Researchers measured YNbO4 (I41/a, scheelite) and found that its unit cell is a = 5.16 Å, c = 10.91 Å.
When Co(NH3)6I3 is measured, the unit cell is a = 10.88 Å.
When TmFeZn7O10 (R-3m, (1,7)-type) is measured, the unit cell is a = 3.306 Å.
When P8N8Cl16 is measured, the unit cell is a = 24.7 Å, b = 6.2 Å, c = 20.4 Å.
When Bi2ZnB2O7 is measured, the unit cell is a = 10.823 Å, b = 11.02 Å, c = 4.886 Å.
When Pb4(CO3)2(SO4)(OH)2 (leadhillite) is measured, the unit cell is a = 9.104 Å, b = 20.792 Å, c = 11.577 Å.
Researchers measured P (black phosphorus, orthorhombic) and found that its unit cell is a = 4.374 Å, b = 3.313 Å, c = 10.473 Å.
Researchers measured Ho2Fe14BH2.3 (powder, tetragonal) and found that its unit cell is a = 8.82 Å, c = 12.05 Å.